Q: What activation energy of ionic conduction has been measured for LiI (polycrystal, high-temperature region, 523 to 623 K)?
A: 0.92 eV.

Task: give the experimental result for HFe(SO4)2(H2O)4 (for H).
Answer: activation energy of ionic conduction 0.2 eV

Task: give the experimental result for NH4ClO4 (cubic, high-temperature phase, above about 240 C, for H).
Answer: activation energy of ionic conduction 2.5 eV

Task: give the experimental result for (ThO2)0.94(Y2O3)0.06 (Fm-3m, fluorite, oxygen pressure below 1e-5 atm, for O, 1073 to 1373 K).
Answer: activation energy of ionic conduction 1.2 eV

Task: give the experimental result for KH2PO4 (undoped, above 180 C, for H).
Answer: activation energy of ionic conduction 0.8 eV

Q: What activation energy of ionic conduction has been measured for HTiTaO5 (for H)?
A: 0.15 eV.

Q: What activation energy of ionic conduction has been measured for Na2CuP2O7 (C2/c, β, for Na)?
A: 0.89 eV.

Task: give the experimental result for PbF2 (for F).
Answer: activation energy of ionic conduction 0.45 eV

Q: What activation energy of ionic conduction has been measured for Ce0.95Ca0.05O1.95 (ceramic, high-temperature range, from sigma*T, free vacancies, for O, 873 to 1223 K)?
A: 0.57 eV.

Task: give the experimental result for Cu1.90Li0.10S (superionic, total ionic conduction, mixed Cu and Li cations, 628 K).
Answer: activation energy of ionic conduction 0.37 eV

Task: give the experimental result for Ce0.8Y0.2O1.9 (fluorite, Arrhenius energy for anion transport, for O, 873 to 1373 K).
Answer: activation energy of ionic conduction 0.9 eV

Q: What activation energy of ionic conduction has been measured for Ag2Se (polycrystal, β, ionic part of conductivity, Ag environment, for Ag, 373 to 403 K)?
A: 0.39 eV.